Values from experiment

| compound | static permittivity, measured |
|---|---|
| BeO (ceramic, at 25 GHz, 99.5% BeO ceramic, 773 K) | 6.5 |
| LiTaO3 (in the basal plane) | 53 |
| Ba0.4Sr0.6TiO3 (ceramic) | 998 |
| LiTaO3 (approximate, along c, 298 K) | 40 |